Laboratory data

According to lab measurements, P2O5 (amorphous, glass from M form heated 10 min at 480 C) has a refractive index of 1.5.

According to lab measurements, Ca5H2(AsO4)4(H2O)9 (at 589 nm, least principal value) has a refractive index of 1.568.

According to lab measurements, Ni (film, at 301 nm) has a refractive index of 2.02.

According to lab measurements, NH4H2PO4 (at 589 nm, tetragonal, least principal value) has a refractive index of 1.479.